Values from experiment

LuN (Fm-3m, B1) | experimental | unit cell a = 4.74 Å
KMgF3 (perovskite-type) | experimental | unit cell a = 3.973 Å